For Ta3Pt, the forbidden gap is zero. CoTa2 is a metallic conductor, and has no forbidden gap.